Values from experiment

compound	optical gap (experimental) [eV]
Si0.5C0.5 (amorphous, film, hydrogenated a-SiC:H, about 30 at.% H, Tb-doped series)	2.5
GaN (P63mc, film, wurtzite, direct, epitaxial on sapphire, optical transmission)	3.39